Q: What unit cell has been measured for Na2MgCrF7 (orthorhombic weberite type, 298 K)?
A: a = 7.15 Å, b = 10.2 Å, c = 7.39 Å.

Task: give the experimental result for KZr2(AsO4)3 (R-3c, NaZr2(PO4)3 type).
Answer: unit cell a = 9.03 Å, c = 24.4 Å

Q: What unit cell has been measured for Ba14AlSb11 (tetragonal, 130 K)?
A: a = 18.29 Å, c = 24.22 Å.

Q: What unit cell has been measured for K0.465Na0.465Li0.07Nb0.93Bi0.07O3 (ceramic, perovskite, monoclinic cell)?
A: a = 3.97 Å, b = 3.96 Å, c = 4 Å.

Q: What unit cell has been measured for FeTm4S7 (Y5S7 type)?
A: a = 12.5 Å, b = 3.75 Å, c = 11.3 Å.

Task: give the experimental result for Cu2S (chalcocite, orthorhombic).
Answer: unit cell a = 11.8 Å, b = 27.3 Å, c = 13.5 Å

Q: What unit cell has been measured for In0.535Ga0.465As?
A: a = 5.87 Å.

Q: What unit cell has been measured for Ca(OH)1.5Cl0.5 (hydroxychloride II α, single-layer lattice)?
A: a = 3.75 Å, c = 10.7 Å.

Q: What unit cell has been measured for GaN?
A: a = 3.19 Å.

Q: What unit cell has been measured for CaCO3 (P63/mmc, vaterite)?
A: a = 4.13 Å, c = 8.49 Å.

Task: give the experimental result for PrRu4As12 (Im-3, filled skutterudite).
Answer: unit cell a = 8.5 Å

Task: give the experimental result for TiCl2 (hexagonal).
Answer: unit cell a = 3.56 Å, c = 5.88 Å

Q: What unit cell has been measured for NiSb (P63/mmc, breithauptite)?
A: a = 3.93 Å, c = 5.14 Å.

Q: What unit cell has been measured for CuLa3SnS7 (hexagonal)?
A: c = 6.01 Å.

Q: What unit cell has been measured for LiH (Fm-3m, rock-salt, deuteride, 7LiD isotopic composition, 413 K)?
A: a = 4.09 Å.

Task: give the experimental result for Rb2NaYbCl6 (tetragonal elpasolite).
Answer: unit cell a = 10.51 Å, c = 10.58 Å

Task: give the experimental result for Zn2(NH4)2P6O18(H2O)8.
Answer: unit cell a = 8.72 Å, b = 10.3 Å, c = 7.41 Å

Q: What unit cell has been measured for Mo (cubic, 298 K)?
A: a = 3.15 Å.

Task: give the experimental result for Fe2.12Mg0.81O4 (powder, maghemite).
Answer: unit cell a = 8.35 Å, c = 24.99 Å

Task: give the experimental result for Tm(OH)3 (hexagonal).
Answer: unit cell a = 6.21 Å, c = 3.49 Å

Task: give the experimental result for AuCd (orthorhombic Cmcm, 77 K).
Answer: unit cell a = 3.12 Å, b = 4.89 Å, c = 4.78 Å

Q: What unit cell has been measured for SrCdP2O7 (form I, alpha-Ca2P2O7 type)?
A: a = 5.41 Å, b = 8.62 Å, c = 12.88 Å.

Task: give the experimental result for Sr2CuO3.9 (I4/mmm, powder, K2NiF4 type).
Answer: unit cell a = 3.79 Å, c = 12.42 Å

Task: give the experimental result for Mn3Al10 (hexagonal).
Answer: unit cell a = 7.54 Å, c = 7.9 Å

Q: What unit cell has been measured for PbO (red, tetragonal)?
A: c = 5.02 Å.

Q: What unit cell has been measured for NiTe (imgreite, synthetic)?
A: a = 3.96 Å, c = 5.38 Å.

Task: give the experimental result for LaAl2 (Fd-3m, MgCu2 type).
Answer: unit cell a = 8.13 Å

Task: give the experimental result for Se3S5 (gamma-sulfur type, monoclinic, approximate composition, prepared from S:Se = 5:3).
Answer: unit cell a = 8.58 Å, b = 13.36 Å, c = 9.38 Å

Q: What unit cell has been measured for Ni75Al18Ti7 (Pm-3m, L1_2, homogenized and aged, 293 K)?
A: a = 3.59 Å.

Task: give the experimental result for BaAl4(AsO4)3(OH)5(H2O)5 (P-43m, barium-alumopharmacosiderite).
Answer: unit cell a = 7.71 Å

Q: What unit cell has been measured for CrSb (hexagonal)?
A: a = 4.11 Å, c = 5.47 Å.

Task: give the experimental result for U3O7 (α, tetragonal, synthetic).
Answer: unit cell a = 5.47 Å, c = 5.4 Å